Values from experiment

Cu (for Ag) was studied experimentally, and its activation energy of diffusion equals 2.0164 eV.
As measured, Si (self-diffusion, inferred from nickel acceptor annealing via dissociative mechanism, for Si) is found to have an activation energy of diffusion of 4.5 eV.
As measured, Fe (α, paramagnetic, for Fe) is found to have an activation energy of diffusion of 2.4848 eV.
Si (above about 800 C, for Ga) was studied experimentally, and its activation energy of diffusion equals 3.52 eV.
Ar (solid, for Ar) was studied experimentally, and its activation energy of diffusion equals 0.156 eV.
As measured, ThO2 (Fm-3m, fluorite, for O) is found to have an activation energy of diffusion of 2.8 eV.
As measured, Si (positive-defect contribution to intrinsic diffusivity, for Al) is found to have an activation energy of diffusion of 4.2 eV.
Si (intrinsic, neutral-vacancy component, for B) was studied experimentally, and its activation energy of diffusion equals 3.36 eV.
KCl (saturation diffusion coefficient, for Pb, 548 to 738 K) was studied experimentally, and its activation energy of diffusion equals 1.11 eV.
As measured, CePO4 (monazite, for Pb) is found to have an activation energy of diffusion of 6.1355 eV.
As measured, LiF (low-temperature range, for Li, 633 to 833 K) is found to have an activation energy of diffusion of 0.71 eV.
As measured, Si (for S, 1323 to 1643 K) is found to have an activation energy of diffusion of 2.2 eV.
Pd (hydrogen-loaded palladium, for H) was studied experimentally, and its activation energy of diffusion equals 0.2298 eV.
CdTe (n- and p-type, above 490 C, near minimum total pressure, for O) was studied experimentally, and its activation energy of diffusion equals 0.1 eV.
As measured, Nb (interstitial impurity migration, for O) is found to have an activation energy of diffusion of 1.2 eV.
As measured, PbSe (fast component, for Na, 673 to 1123 K) is found to have an activation energy of diffusion of 0.4 eV.
InSb (for Hg, 698 to 773 K) was studied experimentally, and its activation energy of diffusion equals 1.17 eV.
Si (interstitial impurity, for H) was studied experimentally, and its activation energy of diffusion equals 0.48 eV.
As measured, GaAs (As self-diffusion, for As) is found to have an activation energy of diffusion of 3.2 eV.
As measured, ZnO (powder, in Zn vapour, for Zn, 993 to 1113 K) is found to have an activation energy of diffusion of 3.32 eV.
Cu (volume diffusion, for Cu) was studied experimentally, and its activation energy of diffusion equals 2 eV.
As measured, Zr (β, for N, 1193 to 1913 K) is found to have an activation energy of diffusion of 1.3313 eV.
NaF (Fm-3m, NaCl type, for F, 903 to 1213 K) was studied experimentally, and its activation energy of diffusion equals 3.1 eV.
Na (for Na) was studied experimentally, and its activation energy of diffusion equals 0.44 eV.